Experimental results

When Fe (293 K) is measured, the elastic constant C12 is 135 GPa.

Researchers measured Li2B4O7 and found that its elastic constant C12 is 0.5 GPa.

Researchers measured Pb (Fm-3m, fcc, 80 K) and found that its elastic constant C12 is 45 GPa.

When Gd3Ga5O12 (Ia-3d, garnet, sample labelled [100], 293 K) is measured, the elastic constant C12 is 115 GPa.